Reported measurements

Experiment gives Al (ideally pure, 200 K) a resistivity of 1.65 μΩ cm.
Experiment gives Pt (ideally pure element, intrinsic part, 80 K) a resistivity of 1.91 μΩ cm.
Experiment gives Cu0.905Pd0.095 (polycrystal, 400 K) a resistivity of 10.36 μΩ cm.
Experiment gives Al (given as conductivity, 298 K) a resistivity of 2.82 μΩ cm.
Experiment gives YB6 (polycrystal, zone-melted, 298 K) a resistivity of 40.5 μΩ cm.
Experiments find that Pb (273 K) has a resistivity of 19.342 μΩ cm.
Experiment gives Cu (electrical conductivity) a resistivity of 1.71 μΩ cm.
Experiment gives Li (Im-3m, bcc, 293 K) a resistivity of 9.446 μΩ cm.
Experiment gives Cu3As (printed as conductivity, 298 K) a resistivity of 58.8 μΩ cm.
Experiments find that Pt0.8Ir0.2 (273.15 K) has a resistivity of 31 μΩ cm.
Experiment gives Au (polycrystal, cast, worked and annealed) a resistivity of 2.04 μΩ cm.
Experiments find that Dy (ideal, residual resistivity subtracted, 273 K) has a resistivity of 87.5 μΩ cm.